Reported measurements

LaCo2P2 (tetragonal) by measurement -> saturation moment per atom 0.156 μB
Fe0.312Cr0.688 (extrapolated to 0 K) by measurement -> saturation moment per atom 0.53 μB
MgFe2O4 (spinel) by measurement -> saturation moment per atom 0.157 μB
CsFeF3 (6H hexagonal perovskite, 4.2 K) by measurement -> saturation moment per atom 0.262 μB